Experimental results

## Au (older Pb reference scale, 300 K)
Experimental results
Seebeck coefficient: 1.89 μV/K

## Bi (film, thin film)
Experimental results
Seebeck coefficient: -65 μV/K

## GeTe (7e+20 carriers per cm³, cubic, p-type, carrier density at 300 K, 720 K)
Experimental results
Seebeck coefficient: 150 μV/K

## Zr (polycrystal, 300 K)
Experimental results
Seebeck coefficient: 9 μV/K

## PbSe (Fm-3m, polycrystal, rock-salt, n-type, Al-doped (0.5-3%), approximate, nearly constant for 1.78e19 to 3.96e19 carriers per cm3, 298 K)
Experimental results
Seebeck coefficient: -115 μV/K

## K (older Pb reference scale, 300 K)
Experimental results
Seebeck coefficient: -13.7 μV/K

## Be (298 K)
Experimental results
Seebeck coefficient: 1.5 μV/K

## MnSi1.75 (higher manganese silicide, undoped p-type, typical hole density 2.0-2.5e21 cm-3, along c, 600 to 650 K)
Experimental results
Seebeck coefficient: 280 μV/K

## Ti0.4Sc0.6NiSn (half-Heusler, 90 K)
Experimental results
Seebeck coefficient: 4 μV/K

## Co2Si
Experimental results
Seebeck coefficient: -8 μV/K

## V3Ge
Experimental results
Seebeck coefficient: 10 μV/K

## Al (99.7% pure, 373 K)
Experimental results
Seebeck coefficient: -1.53 μV/K